Reported measurements

## C (diamond)
Lab-measured results
electron mobility: 2800 cm²/(V s)

## PbSe (impurity-free, nondegenerate, Hall, 300 K)
Lab-measured results
electron mobility: 2000 cm²/(V s)

## GaP (F-43m, zincblende, 298 K)
Lab-measured results
electron mobility: 189 cm²/(V s)

## SiC (P63mc, 4e+14 carriers per cm³, 6H, n-type, compensated, 298 K)
Lab-measured results
electron mobility: 171 cm²/(V s)

## GaAs (dopant concentration 1e15 cm-3, drift, 300 K)
Lab-measured results
electron mobility: 8000 cm²/(V s)

## Si (low-field)
Lab-measured results
electron mobility: 1400 cm²/(V s)

## GaN (film, 7e+17 carriers per cm³, n-type, Si-doped, on 10-pair GaN/AlN superlattice on Si(111), high dislocation density, Hall, 298 K)
Lab-measured results
electron mobility: 186 cm²/(V s)

## InP (film, MOVPE epitaxial layer, 77 K)
Lab-measured results
electron mobility: 10000 cm²/(V s)